| formula | Young's modulus [GPa], measured |
|---|---|
| SiC (ceramic, hot-pressed, 0% porosity, 293 K) | 420 |
| Co (P63/mmc, hcp, average modulus) | 207 |